composition, source, unit cell
"Gd (Im-3m, β, bcc, phase stable above 1235 C)", measured, a = 4.06 Å
"Ni2Ce (Fd-3m, Cu2Mg type (C15))", measured, a = 7.19 Å